Measured properties

Nb (polycrystal, 273.2 K) by measurement -> thermal conductivity 53 W/(m K)
B (200 K) by measurement -> thermal conductivity 55 W/(m K)
Pd (pure, 373 K) by measurement -> thermal conductivity 76 W/(m K)
Mg (P63/mmc, hcp, 80 K) by measurement -> thermal conductivity 202 W/(m K)
TiO2 (P42/mnm, rutile, along c, 12 K) by measurement -> thermal conductivity 2060 W/(m K)
SiO2 (amorphous, fused silica, KV grade quartz glass standard, 295 K) by measurement -> thermal conductivity 1.3 W/(m K)
AlN (ceramic, hot pressed, typical value) by measurement -> thermal conductivity 180 W/(m K)
YAlO3 (along a, 202 K) by measurement -> thermal conductivity 20 W/(m K)
TbB6 (ceramic, lattice part, total minus Wiedemann-Franz electronic part, hot-pressed, 298 K) by measurement -> thermal conductivity 2.5 W/(m K)
Bi2Te2.7Se0.3 (polycrystal, n-type, Bridgman-annealed fibre core, (001) oriented, 300 K) by measurement -> thermal conductivity 1 W/(m K)
BeO (ceramic, commercial substrate ceramic, 99.5 wt% BeO) by measurement -> thermal conductivity 260 W/(m K)
C (graphite, in the basal plane, 293 K) by measurement -> thermal conductivity 400 W/(m K)
C (amorphous, glassy carbon, density 1.5 g/cm3, 293 K) by measurement -> thermal conductivity 8.4 W/(m K)
Cu (99.9% Cu, 373.15 K) by measurement -> thermal conductivity 377 W/(m K)
SiO2 (quartz, along c, 773 K) by measurement -> thermal conductivity 4.4 W/(m K)
Cu2GeTe3 (polycrystal, 298 K) by measurement -> thermal conductivity 13 W/(m K)